{"formula": "Si3N4 (P63/m, ceramic, β, sintered with BeO addition)", "source": "measured", "unit cell": "a = 7.61 Å, c = 2.91 Å"}
{"formula": "PdF2 (P42/mnm, rutile type)", "source": "measured", "unit cell": "a = 4.94 Å, c = 3.36 Å"}
{"formula": "CaAl2Si2O8(H2O)4 (gismondine)", "source": "measured", "unit cell": "a = 10.02 Å, b = 10.63 Å, c = 9.83 Å"}
{"formula": "Sb2Se3 (orthorhombic, along a, 298 K)", "source": "measured", "unit cell": "a = 11.78 Å"}
{"formula": "BaAl1.6Fe10.4O19 (ceramic, M-type hexaferrite, sintered with 3 wt% Bi2O3)", "source": "measured", "unit cell": "a = 5.86 Å, c = 23.08 Å"}
{"formula": "Mn2Ga (I4/mmm, film, D0_22, on SrTiO3 (001))", "source": "measured", "unit cell": "a = 3.91 Å, c = 7.22 Å"}
{"formula": "V8O15 (triclinic Magnéli phase, 298 K)", "source": "measured", "unit cell": "a = 5.42 Å, b = 7.02 Å, c = 40.65 Å"}
{"formula": "Ag3SbS3 (R3c, 298 K)", "source": "measured", "unit cell": "a = 11.06 Å, c = 8.7 Å"}
{"formula": "HoPdSn (P-62m, Fe2P type)", "source": "measured", "unit cell": "a = 7.43 Å, c = 3.98 Å"}
{"formula": "BeS (F-43m, zinc blende)", "source": "measured", "unit cell": "a = 4.86 Å"}
{"formula": "OsAs2 (omeiite, natural mineral, about 14% Ru on Os site, 298 K)", "source": "measured", "unit cell": "a = 5.41 Å, b = 6.17 Å, c = 3.02 Å"}
{"formula": "Mg(BH4)2(NH3BH3)2 (orthorhombic)", "source": "measured", "unit cell": "a = 14.41 Å, b = 13.21 Å, c = 5.11 Å"}